Measured properties

Mn0.3NbS2 (6.5e+21 carriers per cm³, Hall) by measurement -> hole mobility 6.3 cm²/(V s)
AlAs (300 K) by measurement -> hole mobility 105 cm²/(V s)
PbTe (1.6e+18 carriers per cm³, undoped, p-type, Hall, 300 K) by measurement -> hole mobility 1000 cm²/(V s)
GaAs0.69Sb0.31 (film, 1.5e+18 carriers per cm³, vapour-grown single-crystal epitaxial film, 300 K) by measurement -> hole mobility 24 cm²/(V s)
Fe2O3 (α (hematite), 1400 K) by measurement -> hole mobility 0.2 cm²/(V s)
CuInSe2 (1.5e+14 carriers per cm³, p-type, Cu:In:Se = 22.6:26.6:50.8) by measurement -> hole mobility 10 cm²/(V s)
Zn3As2 (1e+18 carriers per cm³, tetragonal, p-type, approximate, Hall, 297 K) by measurement -> hole mobility 10 cm²/(V s)
Si (film, 1e+16 carriers per cm³, p-type, ion-beam sputtered epitaxial film on (100) spinel, 1-2 um thick) by measurement -> hole mobility 120 cm²/(V s)
SiC (F-43m, 1e+16 carriers per cm³, 3C, p-type, carriers is acceptor density, 300 K) by measurement -> hole mobility 40 cm²/(V s)
Si (amorphous, hydrogenated a-Si:H, 298 K) by measurement -> hole mobility 0.01 cm²/(V s)
Si (p-type, limiting value at high impurity concentration) by measurement -> hole mobility 45 cm²/(V s)
Bi2Te3 (majority carrier, lightly doped, 300 K) by measurement -> hole mobility 400 cm²/(V s)
GaSb (F-43m, 1e+19 carriers per cm³, zincblende, approximate, doping about 1e19 cm-3, 300 K) by measurement -> hole mobility 300 cm²/(V s)
GaAs (F-43m, zincblende, intrinsic, 77 K) by measurement -> hole mobility 4000 cm²/(V s)
Si (diamond, Hall, 300 K) by measurement -> hole mobility 370 cm²/(V s)
GaN (Hall, 300 K) by measurement -> hole mobility 24 cm²/(V s)
Sn (Fd-3m, α, peak value, 25 K) by measurement -> hole mobility 25800 cm²/(V s)
Si (298 K) by measurement -> hole mobility 490 cm²/(V s)
GaN (film, p-type, Mg-doped, MOCVD, electron-beam irradiated, 298 K) by measurement -> hole mobility 8 cm²/(V s)
C (Fd-3m, diamond, light holes only, ultrapure, from scattering time and mass, drift, 10 K) by measurement -> hole mobility 2260000 cm²/(V s)
InSb (intrinsic, purest form, drift, 300 K) by measurement -> hole mobility 1250 cm²/(V s)
GaSb (low-field) by measurement -> hole mobility 1400 cm²/(V s)
CdTe (F-43m, zincblende, intrinsic, 300 K) by measurement -> hole mobility 80 cm²/(V s)
PbSe (3.5e+19 carriers per cm³, p-type, doped with 0.3 at% Na and 1.64 at% Cl, Hall, 300 K) by measurement -> hole mobility 295 cm²/(V s)
Sb2S3 (Pnma, orthorhombic) by measurement -> hole mobility 45 cm²/(V s)
CuGaSe2 (I-42d, 1e+16 carriers per cm³, p-type, 76 K) by measurement -> hole mobility 140 cm²/(V s)
GaAs (film, 5e+17 carriers per cm³, p-type, ALD grown at 500 C, Hall, 298 K) by measurement -> hole mobility 190 cm²/(V s)
ZnSnAs2 (I-42d, chalcopyrite) by measurement -> hole mobility 200 cm²/(V s)
ZnSe (film, p-type, N-doped, 2.15e17 cm-3 holes at 293 K, Hall, 77 K) by measurement -> hole mobility 220 cm²/(V s)
Si (7.3e+18 carriers per cm³, p-type, B-doped, Hall, 298 K) by measurement -> hole mobility 74 cm²/(V s)
Ge (Fd-3m, diamond) by measurement -> hole mobility 1840 cm²/(V s)
Te by measurement -> hole mobility 550 cm²/(V s)